Measured properties

Q: What isomer shift has been measured for Fe3(PO4)2(H2O)8 (vivianite, vs room-temperature alpha-Fe; Fe3+ at M2; third natural sample, partly oxidised, for Fe, 298 K)?
A: 0.37 mm/s.

Q: What isomer shift has been measured for NH4Fe(SO4)2(H2O)12 (relative to Fe metal, for Fe, 87 K)?
A: 0.49 mm/s.

Task: give the experimental result for Ba0.15La0.85CoO3 (relative to Fe metal; low-energy line, low-spin trivalent and tetravalent sites, for Fe, 575 K).
Answer: isomer shift 0.12 mm/s

Task: give the experimental result for Fe3Al2Si3O12 (Ia-3d, garnet, relative to Fe; eightfold Fe2+, for Fe, 298 K).
Answer: isomer shift 1.29 mm/s